{"formula": "Mg1.34Fe0.66SiO4 (Pnma, olivine, Fe2+ at M2 site; lunar olivine, for Fe, 542 K)", "source": "experimental", "quadrupole splitting [mm/s]": 2.26}
{"formula": "FeCoF5(H2O)2 (for Fe, 80 K)", "source": "experimental", "quadrupole splitting [mm/s]": 0.52}
{"formula": "FeSO4 (powder, α, antiferromagnetic state, for Fe, 4.2 K)", "source": "experimental", "quadrupole splitting [mm/s]": 3.37}
{"formula": "AlFeF5(H2O)7 (Fe2+ in Fe(OH2)6 octahedra, for Fe, 293 K)", "source": "experimental", "quadrupole splitting [mm/s]": 3.27}
{"formula": "Ba(Sn2F5)2 (for Sn, 80 K)", "source": "experimental", "quadrupole splitting [mm/s]": 1.69}
{"formula": "Fe2Ti2O7 (film, for Fe)", "source": "experimental", "quadrupole splitting [mm/s]": 0.91}
{"formula": "Sr0.85La0.15FeO2.575 (brownmillerite-type, octahedral site, magnetically ordered state, for Fe, 298 K)", "source": "experimental", "quadrupole splitting [mm/s]": 0.109}
{"formula": "FeMnO3 (bixbyite, main doublet of two, natural soil nodule, for Fe, 298 K)", "source": "experimental", "quadrupole splitting [mm/s]": 1.1}
{"formula": "CaZrTi1.6Nb0.2Fe0.2O7 (polycrystal, zirconolite, five-coordinate Fe3+ site, for Fe, 298 K)", "source": "experimental", "quadrupole splitting [mm/s]": 2.34}
{"formula": "SbCl3 (powder, given as e2qQ, for Sb, 78 K)", "source": "experimental", "quadrupole splitting [mm/s]": 12.2}
{"formula": "Fe3(PO4)2(H2O)8 (at low temperature, for Fe)", "source": "experimental", "quadrupole splitting [mm/s]": 3}
{"formula": "FeO(OH) (lepidocrocite (gamma), bulk part, distribution maximum, approximate, for Fe, 298 K)", "source": "experimental", "quadrupole splitting [mm/s]": 0.52}